According to lab measurements, In2Te3 (α (ordered, low-temperature), approximate, from transport in intrinsic region) has a hole mass of 1.1 m_e. According to lab measurements, InSb (from low-temperature measurements) has a hole mass of 0.4 m_e.